Band gap
- Rh4Sc5Si10: 0 eV
- ThRh3: 0 eV